Experimental results

By experiment, one obtains for Ni2.86Te2 (P-4m2, tetragonal superstructure, low-temperature form) a unit cell of a = 7.56 Å, c = 6.06 Å. Measurements on TiC (Fm-3m, B1) yield a unit cell of a = 4.32 Å. Measurements on Li5Zn8Fe5(GeO4)9 (mixed spinel) yield a unit cell of a = 8.28 Å. Measurements on NaGaGe3Se8 (monoclinic, 153 K) yield a unit cell of a = 7.23 Å, b = 11.89 Å, c = 17.55 Å.